compound, source, thermal conductivity [W/(cm K)]
"HgSe (lattice part, 300 K)", lab-measured, 0.01
"KH2PO4 (tetragonal, in the basal plane, 347.2 K)", lab-measured, 0.0176